{"formula": "CsH2PO4 (monoclinic, paraelectric, standard primitive P2_1/m setting, 298 K)", "source": "experimental", "monoclinic angle β [°]": 107.73}
{"formula": "H2FeAl2SiO7 (chloritoid, 298 K)", "source": "experimental", "monoclinic angle β [°]": 101.77}
{"formula": "F (α, low-temperature solid)", "source": "experimental", "monoclinic angle β [°]": 102.17}
{"formula": "Ca8Mg2FeAl9Si12O42(OH)14 (pumpellyite)", "source": "experimental", "monoclinic angle β [°]": 97.53}
{"formula": "Hg1.25TiS2 (monoclinic)", "source": "experimental", "monoclinic angle β [°]": 102.35}
{"formula": "TbIr3B2 (ErIr3B2 type)", "source": "experimental", "monoclinic angle β [°]": 91.1}
{"formula": "BaLaTh(VO4)3 (monazite type)", "source": "experimental", "monoclinic angle β [°]": 104.96}
{"formula": "Ca3Be2(PO4)2(PO3OH)2(H2O)4 (fransoletite)", "source": "experimental", "monoclinic angle β [°]": 96.41}
{"formula": "CoSO4(H2O)6", "source": "experimental", "monoclinic angle β [°]": 98.37}
{"formula": "CuAs2 (paxite)", "source": "experimental", "monoclinic angle β [°]": 99.7}
{"formula": "Ce2Ti2O7 (powder, pseudo-pyrochlore (monoclinic, La2Ti2O7 type))", "source": "experimental", "monoclinic angle β [°]": 98.61}
{"formula": "Ca2Si5N8 (monoclinic)", "source": "experimental", "monoclinic angle β [°]": 112.03}